Values from experiment

Measurements on Se (amorphous, red amorphous, at 3 cm wavelength) yield a static permittivity of 6.37.
Measurements on CdTe yield a static permittivity of 10.23.
Measurements on RbCl (Fm-3m, NaCl type) yield a static permittivity of 4.92.
By experiment, one obtains for Sm2O3 (film, thin-film dielectric in electroluminescent devices) a static permittivity of 16.